- SnCl2: melting point (measured) 239 °C